Measured properties

formula, source, static permittivity
InSe (along c), experimental, 5.4
"KNbO3 (orthorhombic perovskite, mm2, along c)", experimental, 40
"ZnO (P63mc, wurtzite, in the basal plane, 300 K)", experimental, 8.1
"La0.75Mg0.5Nb0.25W0.25O3 (ceramic, at microwave frequency)", experimental, 25
Pb3MgNb2O9 (297 K), experimental, 10000
"ZnO (P63mc, wurtzite, in the basal plane, 298 K)", experimental, 7.4
"CaSmAlO4 (ceramic, microwave frequency (GHz))", experimental, 18.2
"S (orthorhombic, static, along c)", experimental, 4.77
GaAs (at 220 GHz), experimental, 12.4
"NdAlO3 (rhombohedral, microwave frequencies)", experimental, 22.5
"Sr2ErTaO6 (ceramic, microwave frequency)", experimental, 27
"PbZr0.53Ti0.47O3 (film, perovskite, 0.5 um sol-gel film annealed at 700 C, 298 K)", experimental, 530
"LiF (Fm-3m, NaCl structure, 300 K)", experimental, 9.03
"Si (at 1 MHz, undoped, supplied value)", experimental, 11.9
Na0.93Bi0.07Nb0.93Mg0.035Zr0.035O3 (ceramic), experimental, 1125
"SrTiO3 (film, PEALD film, approximate value)", experimental, 130
KCl, experimental, 4.98
"BaTiO3 (approximate, along c, 298 K)", experimental, 160
Al2O3 (ceramic), experimental, 9.7
PbCO3 (cerussite), experimental, 18.6
"LiIO3 (hexagonal, clamped, along c)", experimental, 6
Si (approximate), experimental, 11.8
"SiO2 (quartz, ST-cut substrate)", experimental, 4.5
"CdSe (clamped, at 10 kHz, in the basal plane, 298 K)", experimental, 9.53
"ZrO2 (tetragonal, orientation average)", experimental, 39.8
"GaPO4 (low-temperature form, point group 32, unclamped, at 1 kHz, along a, 298 K)", experimental, 6.1
"Mg0.4Al2.4O4 (ceramic, spinel, microwave frequency)", experimental, 7.5
"NdZn0.5Ti0.5O3 (ceramic, microwave frequency)", experimental, 31.6
"MgTiO3 (R-3, ceramic, ilmenite)", experimental, 20
"Pr2O3 (film, effective value from MOS capacitors, MBE-grown polycrystalline layer)", experimental, 31
Bi2S3 (in the basal plane), experimental, 38
"Ba4(La0.22Sm0.7Bi0.08)9.3333Ti18O54 (ceramic, at 4.38 GHz)", experimental, 99